{"formula": "Hg2Br2 (298 K)", "source": "lab-measured", "standard entropy [cal/(mol K)]": 52.4}
{"formula": "Re", "source": "lab-measured", "standard entropy [cal/(mol K)]": 8.74}
{"formula": "NaAlSi2O6(H2O) (analcime, 298 K)", "source": "lab-measured", "standard entropy [cal/(mol K)]": 56}
{"formula": "SiO2 (amorphous, vitreous, 298 K)", "source": "lab-measured", "standard entropy [cal/(mol K)]": 11.2}
{"formula": "CaSiO3 (pseudo-wollastonite, 298 K)", "source": "lab-measured", "standard entropy [cal/(mol K)]": 20.9}
{"formula": "Ca3(PO4)2 (α (high-temperature form), 298 K)", "source": "lab-measured", "standard entropy [cal/(mol K)]": 57.58}
{"formula": "CeTe (298 K)", "source": "lab-measured", "standard entropy [cal/(mol K)]": 23.4}
{"formula": "TlCl (298 K)", "source": "lab-measured", "standard entropy [cal/(mol K)]": 25.6}